Measured properties

As measured, Al (film, intraband Drude strength, 404 K) is found to have a plasma energy of 13 eV.

LiC6 (in the basal plane) was studied experimentally, and its plasma energy equals 5.5 eV.

As measured, La0.7Ca0.3MnO2.96 (film, unscreened, from Drude fit, oxygen content estimated, 20 K) is found to have a plasma energy of 1.5 eV.

YBa2Cu3O7 (300 K) was studied experimentally, and its plasma energy equals 3.1 eV.

As measured, Cu (Drude fit to measurements, epsilon infinity taken as 1) is found to have a plasma energy of 7.4 eV.